{"formula": "Al2O3 (R-3c, polycrystal, corundum, 298 K)", "source": "experimental", "Young's modulus [GPa]": 403}
{"formula": "Si3N4 (ceramic, hot-pressed, typical commercial, 3.10 g/cm3, 1673 K)", "source": "experimental", "Young's modulus [GPa]": 175}
{"formula": "ZrB2 (hexagonal, 293 K)", "source": "experimental", "Young's modulus [GPa]": 490}
{"formula": "Si (diamond structure, along [100], 298 K)", "source": "experimental", "Young's modulus [GPa]": 130}
{"formula": "Si (along [100], 293 K)", "source": "experimental", "Young's modulus [GPa]": 129.2}
{"formula": "BaTiO3", "source": "experimental", "Young's modulus [GPa]": 135}
{"formula": "Ni (from elastic compliances, along [100])", "source": "experimental", "Young's modulus [GPa]": 125}
{"formula": "Fe (polycrystal, 300 K)", "source": "experimental", "Young's modulus [GPa]": 214.5}
{"formula": "AlN (film, effective modulus E*, sputtered coating on Ti alloy)", "source": "experimental", "Young's modulus [GPa]": 183.1}
{"formula": "AgI (β)", "source": "experimental", "Young's modulus [GPa]": 12}
{"formula": "Ni", "source": "experimental", "Young's modulus [GPa]": 215}
{"formula": "Cd (291 K)", "source": "experimental", "Young's modulus [GPa]": 49}
{"formula": "Be (typical value)", "source": "experimental", "Young's modulus [GPa]": 295}
{"formula": "Nb (along [111], 298 K)", "source": "experimental", "Young's modulus [GPa]": 81}
{"formula": "SiO2 (quartz)", "source": "experimental", "Young's modulus [GPa]": 103}
{"formula": "SiC (298 K)", "source": "experimental", "Young's modulus [GPa]": 396}